Laboratory data

Q: What unit cell has been measured for PuAl4 (UAl4 type)?
A: a = 4.41 Å.

Task: give the experimental result for Cd3As2 (I41cd, α, tetragonal, 300 K).
Answer: unit cell c = 25.47 Å

Q: What unit cell has been measured for Ag2S (acanthite (Ag2S III, monoclinic), 298 K)?
A: a = 4.228 Å, b = 6.928 Å, c = 7.862 Å.

Q: What unit cell has been measured for Cu2S (chalcocite (orthorhombic))?
A: a = 11.881 Å, b = 27.323 Å, c = 13.491 Å.

Task: give the experimental result for Rh3Al (Pm-3m, Cu3Au type).
Answer: unit cell a = 3.808 Å

Q: What unit cell has been measured for PbF4 (I4/mmm, SnF4 type)?
A: a = 4.247 Å, c = 8.03 Å.

Q: What unit cell has been measured for GdRe2 (P63/mmc, MgZn2 type (C14))?
A: a = 5.412 Å, c = 8.827 Å.

Task: give the experimental result for UO3 (I41/amd, powder, γ, tetragonal, 373 K).
Answer: unit cell a = 6.901 Å, c = 19.975 Å

Task: give the experimental result for BaAlFe11O19 (P63/mmc, powder, magnetoplumbite-type hexagonal, nominal composition).
Answer: unit cell a = 5.887 Å, c = 23.185 Å

Task: give the experimental result for Fe2SiO4 (Fd-3m, ahrensite).
Answer: unit cell a = 8.231 Å

Task: give the experimental result for Gd2C3 (I-43d, Pu2C3 type).
Answer: unit cell a = 8.341 Å

Task: give the experimental result for Mg23Al30 (R-3, ε).
Answer: unit cell a = 12.83 Å, c = 21.75 Å

Q: What unit cell has been measured for ZrN0.55 (Fm-3m, B1 (NaCl))?
A: a = 4.565 Å.

Q: What unit cell has been measured for In2S3 (Fd-3m, β, cubic, form given for above 300 C)?
A: a = 10.74 Å.

Q: What unit cell has been measured for GaS (P63/mmc, hexagonal)?
A: c = 15.5 Å.

Task: give the experimental result for CdO (Fm-3m, NaCl type).
Answer: unit cell a = 4.71 Å

Q: What unit cell has been measured for (NH4)3Co(NO2)6?
A: a = 10.78 Å.

Task: give the experimental result for Mn (cubic).
Answer: unit cell a = 6.32 Å

Task: give the experimental result for Ni0.62Al0.33Fe0.05 (P4/mmm, L1_0 martensite, face-centred tetragonal cell, in as-cast two-phase alloy).
Answer: unit cell a = 3.77 Å, c = 3.27 Å

Task: give the experimental result for UCu5 (C15).
Answer: unit cell a = 7.03 Å

Q: What unit cell has been measured for K5In3F14 (P4/mnc, chiolite type)?
A: a = 7.933 Å, c = 11.882 Å.

Q: What unit cell has been measured for Mg5(SiO4)2F1.3(OH)0.7 (chondrodite, non-standard setting, unique axis a, alpha = 109.059 deg)?
A: a = 4.728 Å, b = 10.254 Å, c = 7.84 Å.

Task: give the experimental result for ZrC (Fm-3m, NaCl type).
Answer: unit cell a = 4.687 Å

Q: What unit cell has been measured for Cs3BAs2 (monoclinic)?
A: a = 10.069 Å, b = 9.866 Å, c = 10.171 Å.

Task: give the experimental result for LaNi5H0.5 (powder, synthesised at 150 C).
Answer: unit cell a = 5.015 Å, c = 3.99 Å

Q: What unit cell has been measured for NdHo3S6 (monoclinic, unique axis c (gamma angle given))?
A: a = 10.95 Å, b = 11.25 Å, c = 3.97 Å.

Task: give the experimental result for Co0.4Mg1.6SnO4 (Fd-3m, spinel).
Answer: unit cell a = 8.646 Å

Q: What unit cell has been measured for NiOOH (β)?
A: a = 2.82 Å, c = 4.85 Å.

Task: give the experimental result for Bi4Ti3O12 (F.C. orthorhombic).
Answer: unit cell c = 32.8 Å

Q: What unit cell has been measured for Ga0.8In1.2Se3 (γ1, hexagonal)?
A: a = 6.98 Å, c = 18.96 Å.

Task: give the experimental result for WFe2 (P63/mmc, C14).
Answer: unit cell a = 4.737 Å, c = 7.694 Å

Q: What unit cell has been measured for TaFeTe4 (α, after heating to 450 °C, coexisting with β phase)?
A: b = 3.671 Å.